Values from experiment

YCrS3 (monoclinic) by measurement -> monoclinic angle β 95.3 °
CdP4 (CdP4 type, monoclinic) by measurement -> monoclinic angle β 80.32 °
CaFe(SiO3)2 (hedenbergite (diopside type), 298 K) by measurement -> monoclinic angle β 104.23 °
ZrSe3 (ZrSe3 type) by measurement -> monoclinic angle β 97.48 °
NH4B5O7(OH)2(H2O) (larderellite) by measurement -> monoclinic angle β 96.75 °
NaPO3 (β (Kurrol's salt)) by measurement -> monoclinic angle β 118.7 °
K0.91Na0.09Fe0.02Mg0.02Al2.76Cr0.01Ti0.09Si3.04O10(OH)2 (powder, fuchsite (muscovite), natural crystal, microprobe composition) by measurement -> monoclinic angle β 95.8 °
BaPt2Sb2 (polycrystal, monoclinic variant of CaBe2Ge2 type) by measurement -> monoclinic angle β 91.23 °